Laboratory data

In the laboratory, Na4.2Y0.6Ge0.3Si2.7O9 (ceramic, Na5YSi4O12 type, grain part, glass-ceramic crystallized 900 C 5 h, for Na) shows an activation energy of ionic conduction of 17.3 kJ/mol.

According to lab measurements, (CeO2)0.9(Gd2O3)0.1 (fluorite, 10 mol% Gd2O3 doped, for O) has an activation energy of ionic conduction of 70 kJ/mol.

According to lab measurements, Li3OCl0.5Br0.5 (for Li) has an activation energy of ionic conduction of 17 kJ/mol.

In the laboratory, Na4TiP2O9 (ceramic, above 290 C, for Na) shows an activation energy of ionic conduction of 30 kJ/mol.